Measured properties

formula	elastic constant C12 (experimental) [GPa]
TiO2 (P42/mnm, rutile, 293 K)	176